Measured properties

Mg0.11Zn0.89O (film, epitaxial film, 300 K) | measured | band gap 3.5 eV
NiO (approximate value, optical and electrical) | measured | band gap 4.0 eV
Cu1.95Zn1.1Sn0.96Se4 (I-4, powder, kesterite, transient surface photovoltage, 193 K) | measured | band gap 1.0 eV
Fe2O3 (approximate value) | measured | band gap 2.2 eV
SiC (F-43m, 3C (zinc-blende), indirect, exciton band gap (exciton binding energy not added), optical absorption, 4.2 K) | measured | band gap 2.39 eV
ZnS (bulk) | measured | band gap 3.54 eV
CuInTe2 (I-42d, 1.1e+17 carriers per cm³, chalcopyrite, n-type, annealed in In, optical absorption, 300 K) | measured | band gap 0.97 eV
Si (0 K value of a semi-empirical temperature fit, 0 K) | measured | band gap 1.16 eV
GaSe (P63/mmc, hexagonal) | measured | band gap 2.04 eV
PbSe (direct, 77 K) | measured | band gap 0.17 eV
AgBr | measured | band gap 2.6 eV
Si (amorphous, film, hydrogenated a-Si:H, mobility gap) | measured | band gap 1.7 eV
SiC (4H, approximate value) | measured | band gap 3.2 eV
CdTe (F-43m, zinc blende, low temperature, transmission and reflectivity) | measured | band gap 1.6 eV
KPb2Cl5 (P21/c, monoclinic) | measured | band gap 4.79 eV
GaSb (F-43m, zincblende, 300 K) | measured | band gap 0.71 eV
Hg0.8Cd0.2Te (direct, low temperature) | measured | band gap 0.1 eV
CuInS2 (I-42d, chalcopyrite, 77 K) | measured | band gap 1.55 eV
GaP (p-type) | measured | band gap 2.25 eV
InAs (rounded value, 298 K) | measured | band gap 0.4 eV
Na2Hg3Si2Se8 (tetragonal) | measured | band gap 2.2 eV
CuIn(Se0.54S0.46)2 (I-42d, chalcopyrite, direct, p-type) | measured | band gap 1.22 eV
Ga0.5In0.5P (F-43m, film, zincblende, disordered, photoluminescence, 300 K) | measured | band gap 1.9 eV
CaS (Fm-3m, rock salt) | measured | band gap 4.41 eV
KBi3S5 (approximate) | measured | band gap 1.26 eV
GaN (F-43m, zincblende, 298 K) | measured | band gap 3.23 eV
NaTaO3 (La-doped) | measured | band gap 4.0 eV
CuAlS2 (chalcopyrite) | measured | band gap 3.45 eV
LiI (Fm-3m, rock salt, mostly low-temperature values) | measured | band gap 6.1 eV
SrTiO3 (cubic, 0 K) | measured | band gap 3.4 eV
Rb2ZnSn3S8 (β, cubic) | measured | band gap 2.55 eV
Na0.5Bi0.5TiO3 (perovskite) | measured | band gap 3.1 eV